Laboratory data

[measured] BaTi0.94Ge0.06O3 (P4mm, ceramic, tetragonal perovskite): ferroelectric Curie temperature = 399.73 K